Experimental results

Pb by measurement -> Poisson's ratio 0.391
MnO (polycrystal, cubic, polycrystal average from single-crystal data, 293 K) by measurement -> Poisson's ratio 0.313
Gd3Ga5O12 (garnet, Hill average of single-crystal constants, adiabatic, 298 K) by measurement -> Poisson's ratio 0.281
Zr41Ti14Cu12.5Ni10Be22.5 (amorphous) by measurement -> Poisson's ratio 0.34